YOs₃B₂
Forbidden gap: 0 eV

MoC0.5B0.5
Forbidden gap: 0 eV